Measured properties

Ni (786 K) | measured | linear thermal expansion coefficient 16 10⁻⁶/K
U (α, along a, 298 to 898 K) | measured | linear thermal expansion coefficient 35 10⁻⁶/K
La1.1Sr0.9CoO4 (Ruddlesden-Popper, oxygen-deficient, 573 to 973 K) | measured | linear thermal expansion coefficient 25 10⁻⁶/K
Ni (typical value, moderate temperatures) | measured | linear thermal expansion coefficient 13 10⁻⁶/K
TiB2 (hexagonal, 298 to 1273 K) | measured | linear thermal expansion coefficient 7.4 10⁻⁶/K
Cu0.332Ni0.668 (well-annealed, provisional evaluated values, 500 K) | measured | linear thermal expansion coefficient 16 10⁻⁶/K
SiO2 (quartz, along c, 100 K) | measured | linear thermal expansion coefficient 4 10⁻⁶/K
Pt (Fm-3m, fcc, 293 K) | measured | linear thermal expansion coefficient 8.8 10⁻⁶/K
CaF2 | measured | linear thermal expansion coefficient 18 10⁻⁶/K
WSi2 (tetragonal, 273 to 1273 K) | measured | linear thermal expansion coefficient 7 10⁻⁶/K
Y3Al5O12 (Ia-3d, garnet, Nd-doped laser crystal, along [110], 273 to 523 K) | measured | linear thermal expansion coefficient 7.7 10⁻⁶/K
Si3N4 (ceramic, phenacite type) | measured | linear thermal expansion coefficient 3.3 10⁻⁶/K